Measured properties

composition, source, superconducting temperature [K]
Nb0.9965H0.0035 (H dissolved in Nb), experimental, 9.25
La1.924Sr0.076CuO4 (polycrystal), experimental, 25
"Nb0.2Mo0.2Re0.2Ru0.2Ir0.2 (P63/mmc, hcp)", experimental, 5.51
"Mo3Ga (Pm-3n, A15)", experimental, 0.78
"YBa2Cu4O8 (124, orthorhombic, approximate value)", experimental, 80
"Nb3Sn (film, maximum value, composition near Nb3Sn)", experimental, 17.2
"Nb3Sn (cubic, synthesised at 50 GPa, 2000 C)", experimental, 19
K3C60 (12C isotope), experimental, 19.2